Values from experiment

compound, source, density [g/cm³]
"Tl2SnSe3 (orthorhombic, experimental density)", experimental, 7.1
Al2Si2O5(OH)4 (nacrite), experimental, 2.54
MoC, experimental, 8.5
CuO (tenorite), experimental, 6.4
ThC2 (monoclinic), experimental, 8.96
"Cu3As (I-43d, cubic)", experimental, 8
"SiO2 (powder, 200 mesh mineral silica filler)", experimental, 2.65
"ThO2 (Fm-3m, thorianite)", experimental, 9.987
"Cu2O (cuprite, specific gravity of mineral)", experimental, 6
"Mo2C (hexagonal, theoretical density)", experimental, 9.18
Bi2O3 (bismite), experimental, 9
BiAsO4, experimental, 7.14
"BaMg0.5W0.5O3 (perovskite, from unit-cell volume)", experimental, 7.235
NbB2, experimental, 7
"NH4Br (solid, 293 K)", experimental, 2.436
BaO2(H2O2)2 (β), experimental, 3.41
"AgCl (Fm-3m, chlorargyrite)", experimental, 5.55
"LiBaF3 (Ce,K,Rb-doped scintillator, 6Li-enriched)", experimental, 5.3
"Sr (fcc, 293 K)", experimental, 2.63
La2Zr2O7, experimental, 6.05
"Cu2GeTe3 (tetragonal, X-ray density)", experimental, 6.13
"Pb9Sb8S21 (semseyite, monoclinic)", experimental, 6.03
"K2Ca4Si7O18(OH)F (P-1, tokkoite, calculated from X-ray cell)", experimental, 2.77
BaTi3O7 (given as specific gravity), experimental, 4.7
"UO2 (approximate value, 0.01 wt% Fe impurity)", experimental, 10.95
"Al(OH)3 (P21/c, gibbsite, printed as specific gravity)", experimental, 2.42
Al2TiO5, experimental, 3.702
S (S8 molecular), experimental, 2.07
"Sc2Te3 (Sc2Te3 type, rhombohedral, 298 K)", experimental, 5.26
CaC2 (cubic), experimental, 2.04
K (from specific gravity), experimental, 0.87
NiTiO3 (R-3), experimental, 5.097